Laboratory data

By experiment, one obtains for FeO (Fe 2p3/2, for Fe) a core-level binding energy of 709 eV.
Measurements on SiO2 (2p1/2, for Si) yield a core-level binding energy of 104 eV.
By experiment, one obtains for Na2CO3 (C 1s, for C) a core-level binding energy of 289.4 eV.
Measurements on BaTiO3 (powder, perovskite, 3d5/2, calcined in air at 700 C, for Ba, 298 K) yield a core-level binding energy of 778.8 eV.
Measurements on ZnO (film, 1s, F-doped, 1.2 at.% F, for O) yield a core-level binding energy of 530.9 eV.
Measurements on W (4p1/2, for W) yield a core-level binding energy of 490 eV.
Measurements on Al2O3 (amorphous, film, Al 2p, as-sputtered dense film surface, no etching, for Al) yield a core-level binding energy of 74.4 eV.
By experiment, one obtains for Bi2WO6 (powder, orthorhombic Aurivillius, 4f7/2, C-doped sample calcined at 500 C, for W) a core-level binding energy of 34.93 eV.
By experiment, one obtains for TiN (film, N 1s, sputtered film on M2 steel, C 1s at 284.8 eV, for N) a core-level binding energy of 396.7 eV.
Measurements on CuSbS2 (chalcostibite, 2p3/2, second S site doublet (S2), sample without thermal treatment, after surface cleaning, for S) yield a core-level binding energy of 161.47 eV.
By experiment, one obtains for MgO (2p, C 1s set at 284.9 eV, for Mg) a core-level binding energy of 50.2 eV.
By experiment, one obtains for Te (4p3/2, from valence band top, for Te) a core-level binding energy of 103.3 eV.
Measurements on KCl (2p, C 1s = 285.0 eV reference, for Cl) yield a core-level binding energy of 198.6 eV.
By experiment, one obtains for Cu (2p3/2, calibration reference, metal foil, for Cu) a core-level binding energy of 932.7 eV.
Measurements on Nd2O3 (1s, referenced to C 1s at 285.0 eV, for O) yield a core-level binding energy of 529.4 eV.
Measurements on Ni (2p3/2, metallic Ni, for Ni) yield a core-level binding energy of 852.7 eV.
By experiment, one obtains for Ho2O3 (4s, for Ho) a core-level binding energy of 436 eV.
By experiment, one obtains for CoO (film, 2p3/2, thin interfacial oxide in Au/Co/Au/MgO, Au 4f7/2 at 84 eV, for Co) a core-level binding energy of 779.9 eV.
Measurements on LaCrO3 (1s, C 1s at 284.8 eV, for O) yield a core-level binding energy of 529.3 eV.
By experiment, one obtains for V2O5 (1s, pellet, for O) a core-level binding energy of 529.7 eV.
By experiment, one obtains for Cs (5s, for Cs) a core-level binding energy of 22.7 eV.
By experiment, one obtains for Sr (L3 (2p3/2), for Sr) a core-level binding energy of 1940 eV.
By experiment, one obtains for Cr2O3 (2p1/2, referenced to adventitious C 1s = 284.6 eV, for Cr) a core-level binding energy of 586.1 eV.
By experiment, one obtains for I (3d3/2, for I) a core-level binding energy of 631 eV.
By experiment, one obtains for Pt ((111) face, 4f7/2, surface level, for Pt) a core-level binding energy of 70.6 eV.
By experiment, one obtains for CdTe (4d5/2, relative to valence band top, for Te) a core-level binding energy of 39.75 eV.
By experiment, one obtains for WO3 (film, 4f7/2, in 30 mol% MoO3/WO3 composite film, for W) a core-level binding energy of 36.19 eV.
By experiment, one obtains for C (graphite, 1s, relative to Fermi level, for C) a core-level binding energy of 284.3 eV.
By experiment, one obtains for K2Pt(NO2)6 (Pt 4f7/2, for Pt) a core-level binding energy of 76.1 eV.
Measurements on Er (4d, doublet not resolved, for Er) yield a core-level binding energy of 167.6 eV.
By experiment, one obtains for Sm (4s, for Sm) a core-level binding energy of 347.2 eV.
Measurements on CuCN (2p3/2, for Cu) yield a core-level binding energy of 932.9 eV.